Laboratory data

By experiment, one obtains for Li2B4O7 a heat of fusion of 121 kJ/mol. By experiment, one obtains for Sr(PO3)2 a heat of fusion of 40.03 kJ/mol. Measurements on Cd yield a heat of fusion of 6.4 kJ/mol. Measurements on Bi3Tl2 yield a heat of fusion of 35.6 kJ/mol. By experiment, one obtains for MoO3 (orthorhombic) a heat of fusion of 52.52 kJ/mol. By experiment, one obtains for Ar (solid, at triple point) a heat of fusion of 1.18 kJ/mol. Measurements on LiNO3 (525 K) yield a heat of fusion of 25.61 kJ/mol. Measurements on Te yield a heat of fusion of 18.8 kJ/mol. By experiment, one obtains for Ni (Fm-3m, fcc) a heat of fusion of 17 kJ/mol. Measurements on K2MgCl4 yield a heat of fusion of 44.98 kJ/mol. By experiment, one obtains for Pd a heat of fusion of 17.24 kJ/mol. By experiment, one obtains for Si (Fd-3m, diamond) a heat of fusion of 50.66 kJ/mol. Measurements on Ba3(PO4)2 yield a heat of fusion of 77.8 kJ/mol. Measurements on Pr (β) yield a heat of fusion of 6.89 kJ/mol. By experiment, one obtains for Y a heat of fusion of 11.3 kJ/mol. By experiment, one obtains for MnF2 a heat of fusion of 23 kJ/mol.